Experimental results

[measured] CrN (low-temperature distorted phase): magnetic order = antiferromagnetic
[measured] Ga0.989Mn0.011As (film): magnetic order = ferromagnetic
[measured] UAs (Fm-3m, rock-salt, double-k): magnetic order = antiferromagnetic
[measured] Co78P22 (amorphous, electrodeposited): magnetic order = ferromagnetic
[measured] Fe2O3 (R-3c, α, hematite, spins along c below Morin temperature 260 K): magnetic order = antiferromagnetic
[measured] Fe (γ (fcc), non-collinear spin spiral, cubic precipitates in Cu): magnetic order = antiferromagnetic
[measured] EuTiO3 (Pm-3m, cubic perovskite, bulk, unstrained): magnetic order = antiferromagnetic
[measured] FePt3 (disordered): magnetic order = ferromagnetic
[measured] Cd0.3Mn0.7Te: magnetic order = antiferromagnetic
[measured] RbNiF3 (P63/mmc, 6H): magnetic order = ferrimagnetic
[measured] Ba7CuFe6F34 (4.2 K): magnetic order = antiferromagnetic
[measured] SmMnO3 (Pnma, orthorhombic): magnetic order = antiferromagnetic
[measured] GdFeO3 (Pnma, weak ferromagnetic moment): magnetic order = antiferromagnetic
[measured] Nd0.45Sr0.55MnO3 (perovskite, A-type layered): magnetic order = antiferromagnetic
[measured] MnCr2O4 (Fd-3m, spinel, ferrimagnetic spiral below 20 K): magnetic order = ferrimagnetic
[measured] Ba(Fe0.9928Ni0.0072)2As2 (Fmmm, orthorhombic Fmmm, commensurate spin-density wave, 20 K): magnetic order = antiferromagnetic
[measured] Fe0.49Rh0.51 (quenched from 1300 K; ferromagnetic above 313 K): magnetic order = antiferromagnetic
[measured] CrSb2: magnetic order = antiferromagnetic
[measured] MnBi2Te4 (few-layer, A-type): magnetic order = antiferromagnetic
[measured] Pr0.64Ca0.36MnO3 (Pnma, zero field, charge-ordered state): magnetic order = antiferromagnetic
[measured] Fe2O3 (α, canted spins): magnetic order = antiferromagnetic
[measured] DyCu3Mn4O12 (Im-3, A-site-ordered perovskite): magnetic order = ferrimagnetic
[measured] FeBr2 (A-type): magnetic order = antiferromagnetic
[measured] Fe2O3 (α, can show weak ferromagnetism from canting): magnetic order = antiferromagnetic